Li2ZnSnS4 has a wider bandgap (2.87 eV) than stannous sulfide (1.08 eV).

Sr2SnSe3F2 exhibits a bandgap of approximately 2.24 eV.

Li2CoSnS4 possesses a bandgap of 2.42 eV.